Experimental results

In the laboratory, SeCl4 (above the listed boiling point) shows a melting point of 578.15 K.
In the laboratory, In (tetragonal, A6) shows a melting point of 429.78 K.
In the laboratory, CoSbTe (incongruent (peritectic), approximate) shows a melting point of 1200 K.
According to lab measurements, CaF2 has a melting point of 1692 K.
According to lab measurements, ZrCl4 has a melting point of 710.2 K.
In the laboratory, Ca(PO3)2 (congruent) shows a melting point of 1250 K.
According to lab measurements, KF has a melting point of 1131 K.
According to lab measurements, Ga (temperature on IPTS-68 scale) has a melting point of 302.92 K.
According to lab measurements, S (crI) has a melting point of 388.36 K.
In the laboratory, Ba (β) shows a melting point of 1003 K.
According to lab measurements, Ni3Ga (α', incongruent, peritectic) has a melting point of 1485 K.
According to lab measurements, NiLi(PO3)3 (long-chain polyphosphate, incongruent) has a melting point of 1087 K.
According to lab measurements, N2 (solid, at 1 atm) has a melting point of 63.3 K.
In the laboratory, Cu3AsTe4 (approximate) shows a melting point of 600 K.
In the laboratory, Li4P2O7 shows a melting point of 1158 K.
According to lab measurements, HgCl2 has a melting point of 549 K.
In the laboratory, CuInSe2 (I-42d, chalcopyrite) shows a melting point of 1250 K.
In the laboratory, RhSi shows a melting point of 1723 K.
In the laboratory, TiC shows a melting point of 3290 K.
In the laboratory, Na2B8O13 shows a melting point of 1073 K.
In the laboratory, Ti2B5 (hexagonal, not stable below 1977 K) shows a melting point of 2366 K.
In the laboratory, Cu4Si shows a melting point of 1123 K.
In the laboratory, Zn(PO3)2 shows a melting point of 1135 K.
In the laboratory, CuAlTe2 (I-42d, chalcopyrite) shows a melting point of 1160 K.
In the laboratory, Al63Cu25Fe12 (icosahedral quasicrystal, dodecahedral polygrain of 30 um edge) shows a melting point of 1169 K.
According to lab measurements, P2S5 has a melting point of 580 K.
In the laboratory, Mn2SiO4 shows a melting point of 1613 K.
In the laboratory, Mg24Dy5 shows a melting point of 883 K.
According to lab measurements, Te (hcp) has a melting point of 722.6 K.
According to lab measurements, Sb2Te3 (rhombohedral) has a melting point of 895 K.
In the laboratory, Ga (orthorhombic) shows a melting point of 302.9 K.
In the laboratory, BaCa2Si3O9 (incongruent) shows a melting point of 1595 K.